Measured properties

Experiments find that KH3(SeO3)2 (Pbcn, shortest of three Se-O bonds, for Se-O) has a bond length of 1.669 Å.

Experiment gives Xe (Fm-3m, fcc, extrapolated to 0 K and zero pressure, for Xe-Xe) a bond length of 4.35 Å.

Experiments find that RbCl (Fm-3m, NaCl structure, for Rb-Cl, 298 K) has a bond length of 3.2949 Å.

Experiment gives Mg3Al2(SiO4)3 (pyrope, average metal-oxygen distance, for Al-O) a bond length of 1.905 Å.

Experiments find that (NH4)2MoCl5(H2O) (for Mo-O) has a bond length of 2.155 Å.

Experiments find that ZnFe(SO4)2(OH)(H2O)4 (chaidamuite, mean over first FeO6 octahedron, for Fe-O) has a bond length of 2.008 Å.

Experiments find that Ag (Fm-3m, fcc, for Ag-Ag, 298 K) has a bond length of 2.888 Å.

Experiments find that Ce (Fm-3m, fcc, for Ce-Ce, 298 K) has a bond length of 3.64 Å.

Experiments find that ThOTe (P4/nmm, PbFCl type, for Th-O) has a bond length of 2.46 Å.

Experiment gives CsH3(SeO3)2 (phase I, Se(1)-O(2), for Se-O, 298 K) a bond length of 1.702 Å.

Experiment gives ThAl (C2221, ThAl type, for Th-Al) a bond length of 3.22 Å.

Experiments find that Lu3Al5O12 (garnet, tetrahedral Al site, for Al-O) has a bond length of 1.76 Å.